Measured properties

## S (Fddd, α, orthorhombic, A16, 293 K)
Experimental results
density: 2040 kg/m³

## Fe (approximate value)
Experimental results
density: 7900 kg/m³

## Be (polycrystal, extruded)
Experimental results
density: 1850 kg/m³

## Al2O3 (Fd-3m, γ, 298 K)
Experimental results
density: 3620 kg/m³

## Fe0.95O (wüstite)
Experimental results
density: 5720 kg/m³

## CaSO4(H2O)2
Experimental results
density: 2280 kg/m³

## H2O (ice, 273 K)
Experimental results
density: 921 kg/m³

## Sn (tetragonal, solid at the melting point)
Experimental results
density: 7170 kg/m³

## Al2O3 (ceramic, 99.9% pure, 298 K)
Experimental results
density: 3960 kg/m³

## V (at STP)
Experimental results
density: 6100 kg/m³

## K (293 K)
Experimental results
density: 862 kg/m³

## FeS2 (Pa-3, pyrite)
Experimental results
density: 4970 kg/m³

## CaO (cubic, 293 K)
Experimental results
density: 3300 kg/m³

## Mn (Fm-3m, γ, 293 K)
Experimental results
density: 7180 kg/m³

## Sn (273 K)
Experimental results
density: 7230 kg/m³

## BaCl2
Experimental results
density: 3920 kg/m³

## Ag (99.9% pure, 293 K)
Experimental results
density: 10500 kg/m³

## CoAsS (P213, cobaltite)
Experimental results
density: 6330 kg/m³

## CaAl2O4 (monoclinic)
Experimental results
density: 2980 kg/m³

## C (solid carbon, 293 K)
Experimental results
density: 2200 kg/m³